Laboratory data

By experiment, one obtains for TiS3 (incongruent, peritectic to TiS2 + liquid) a melting point of 632 °C. By experiment, one obtains for U0.96Pu0.04O2 (Fm-3m, fluorite) a melting point of 2820 °C. By experiment, one obtains for Sm2O3 a melting point of 2303 °C. Measurements on Al2Se3 (wurtzite type) yield a melting point of 947 °C. Measurements on NdCl3(H2O)6 (orthorhombic) yield a melting point of 124 °C. Measurements on BaSnO3 (cubic) yield a melting point of 1855 °C. Measurements on Sn (tetragonal) yield a melting point of 232 °C. Measurements on TiCo (Pm-3m, CsCl type, congruent) yield a melting point of 1325 °C. Measurements on Ca(PO3)2 yield a melting point of 990 °C. Measurements on Ca3TaGa3Si2O14 (langasite structure, ordered, approximate) yield a melting point of 1350 °C. Measurements on NbCl5 yield a melting point of 204 °C. Measurements on NaF yield a melting point of 991 °C. Measurements on MgSiO3 (protoenstatite, incongruent, to forsterite plus liquid) yield a melting point of 1557 °C. Measurements on Na2MnCl4 (incongruent) yield a melting point of 437 °C. By experiment, one obtains for Ca3SiO5 (incongruent, to CaO and liquid) a melting point of 2150 °C. Measurements on Cs0.65Pb3.65Bi11.35Se21 (monoclinic, congruent) yield a melting point of 687 °C. Measurements on Na3Th2F11 yield a melting point of 712 °C. Measurements on TcF6 yield a melting point of 36 °C. Measurements on AsCl3 yield a melting point of -13 °C. Measurements on FeCl3NH4Cl yield a melting point of 295 °C. Measurements on Pt3Si (γ, incongruent, approximate) yield a melting point of 870 °C. Measurements on Ba3Ga4Sb5 (orthorhombic, congruent) yield a melting point of 714 °C. Measurements on PbGeS2 (congruent) yield a melting point of 540 °C. By experiment, one obtains for Li2ZrCl6 a melting point of 535 °C. By experiment, one obtains for NH3 (solid, triple point) a melting point of -77.74 °C. By experiment, one obtains for WTe2 a melting point of 1020 °C. Measurements on Sn3P2S8 (incongruent) yield a melting point of 707 °C. By experiment, one obtains for Ti4O7 a melting point of 1750 °C. By experiment, one obtains for Rn a melting point of -71.2 °C. By experiment, one obtains for Si(NCO)4 (isocyanate) a melting point of 26 °C. Measurements on TaN (ε, hexagonal) yield a melting point of 3093 °C. Measurements on ReF7 yield a melting point of 48.3 °C.